formula, source, thermal conductivity [W/(m K)]
"AgCl (fcc, 278 K)", experimental, 1.1
Ir (573 K), experimental, 152
Yb0.45Y2.55Al5O12 (101 K), experimental, 16
V (1073 K), experimental, 40
"Al6Si2O13 (mullite, packaging-grade ceramic, 298 K)", experimental, 5
"Mg3Si4O10(OH)2 (talc, 273 to 303 K)", experimental, 3
V (973 K), experimental, 35
"PbO (ceramic, bulk density 7.98 g/cm3, not fully dense, 311 K)", experimental, 2.8
NbN0.75 (300 K), experimental, 16
Al2O3 (1273 K), experimental, 8.2
"Gd (from smoothed fit to data, 298 K)", experimental, 11
Be (150 K), experimental, 451
"BeO (ceramic, sintered, 3-7% porosity, 373 K)", experimental, 209
"In1.98Co0.02O3 (polycrystal, 1073 K)", experimental, 2
"H2O (ice, near 0 C)", experimental, 2.3
"Fe (99.92% pure, 873.15 K)", experimental, 38